{"formula": "CeBr3", "source": "measured", "density [g/cm³]": 5.23}
{"formula": "SiO2 (amorphous, fused silica, fiber, from specific gravity)", "source": "measured", "density [g/cm³]": 2.2}
{"formula": "Ca3Cr2(SiO4)3 (uvarovite)", "source": "measured", "density [g/cm³]": 3.77}
{"formula": "Li3N (P6/mmm, hexagonal)", "source": "measured", "density [g/cm³]": 1.2954}
{"formula": "SiBr4 (solid, 194 K)", "source": "measured", "density [g/cm³]": 3.292}
{"formula": "Pb4Bi6S13 (cannizzarite, measured on natural mineral)", "source": "measured", "density [g/cm³]": 6.7}
{"formula": "Fe2SiO4 (fayalite)", "source": "measured", "density [g/cm³]": 4.33}
{"formula": "Fe0.98Si0.02 (1 wt% Si steel)", "source": "measured", "density [g/cm³]": 7.8}
{"formula": "Fe2SiO4 (fayalite, orthorhombic)", "source": "measured", "density [g/cm³]": 4.3}
{"formula": "Pd0.7Rh0.3Te2 (P-3m1, polycrystal, CdI2 type)", "source": "measured", "density [g/cm³]": 8.31}
{"formula": "Tm (hcp, 298 K)", "source": "measured", "density [g/cm³]": 9.32}
{"formula": "Al3Si3N5O3 (β, calculated from lattice parameters)", "source": "measured", "density [g/cm³]": 3.07}